Measured properties

Si (donor, interstitial Fe, substitutional In, for In-Fe pair) by measurement -> defect level above the valence band 0.27 eV
Si (acceptor, moderate doping, for B) by measurement -> defect level above the valence band 0.045 eV
C (diamond, acceptor, approximate, for B) by measurement -> defect level above the valence band 0.36 eV
SiC (acceptor, shallow boron, Si site, for B) by measurement -> defect level above the valence band 0.35 eV
Si (for cobalt-hydrogen complex CoH2) by measurement -> defect level above the valence band 0.09 eV
Si (hole trap, for Ag) by measurement -> defect level above the valence band 0.29 eV
NiO (film, acceptor, (0/-1) transition, sputtered in pure Ar, for Ni vacancy, 303 to 393 K) by measurement -> defect level above the valence band 0.35 eV
Si (interstitial, donor, for Fe) by measurement -> defect level above the valence band 0.4 eV
Ge (shallow acceptor, for Ga) by measurement -> defect level above the valence band 0.011 eV
Si (double donor, for V3O (trivacancy-oxygen)) by measurement -> defect level above the valence band 0.11 eV
ZnO (acceptor, deep state, for Li) by measurement -> defect level above the valence band 0.85 eV
Si (ion-implanted at Si-SiO2 interface, for Cu) by measurement -> defect level above the valence band 0.53 eV
SiC (acceptor, for Ga, 300 K) by measurement -> defect level above the valence band 0.35 eV
CdTe (Cu-doped, for Cu) by measurement -> defect level above the valence band 0.35 eV
Si (donor, for iron-boron pair) by measurement -> defect level above the valence band 0.1 eV
GaAs (acceptor, Ni3+/Ni2+, Ga site, for Ni) by measurement -> defect level above the valence band 0.35 eV
Si (acceptor, for Au) by measurement -> defect level above the valence band 0.62 eV
GaAs (film, hole trap, LPE-grown, for As vacancy complex) by measurement -> defect level above the valence band 0.65 eV
InP (acceptor, for Mn) by measurement -> defect level above the valence band 0.25 eV
Ge (substitutional Cu, acceptor, 0/-, p-type Ge, for Cu, 22 K) by measurement -> defect level above the valence band 0.037 eV
Ge (double acceptor, (2-/-), substitutional, for Be) by measurement -> defect level above the valence band 0.06 eV
Si (for FeB pair) by measurement -> defect level above the valence band 0.1 eV
InP (deep acceptor, Fe3+/Fe2+ (5E ground state), In site, approximate optical onset, for Fe) by measurement -> defect level above the valence band 0.75 eV
Si (deep level of multiply occupiable impurity, for Fe) by measurement -> defect level above the valence band 0.4 eV
Ge (donor level, for Au) by measurement -> defect level above the valence band 0.043 eV
Si (for Pd) by measurement -> defect level above the valence band 0.32 eV
SiC (4H, acceptor, for Al) by measurement -> defect level above the valence band 0.2 eV
GaAs (acceptor, Mn on group III site, for Mn) by measurement -> defect level above the valence band 0.11 eV
Si (+/2+ charge transition, for Si vacancy) by measurement -> defect level above the valence band 0.13 eV
Si (donor, substitutional, activation energy, for Ag) by measurement -> defect level above the valence band 0.38 eV
Si (for Ba) by measurement -> defect level above the valence band 0.52 eV
Si (acceptor, substitutional, ion-implanted into n-Si, annealed 500 C, for B) by measurement -> defect level above the valence band 0.055 eV